Measured properties

composition, source, diffusion prefactor D0 [cm²/s]
"Nb (interdiffusion, for Mo, 2073 to 2438 K)", lab-measured, 1000
"Cr (solid solution, combined ranges 140-162 and 1150-1600 C, for C)", lab-measured, 0.0087
"Zn0.9965Ag0.0035 (for Zn, 618 to 693 K)", lab-measured, 0.22
"Si (combined data cover 1100-1400 C, for Si)", lab-measured, 1800